[experimental] SiO2 (amorphous, fused silica): Young's modulus = 76.3 GPa
[experimental] SiC (ceramic, hot-pressed, dense, <1% foreign phase): Young's modulus = 430 GPa
[experimental] PbNb2O6 (ceramic, piezoelectric ceramic): Young's modulus = 47 GPa
[experimental] BN (F-43m, zincblende (β-BN)): Young's modulus = 953 GPa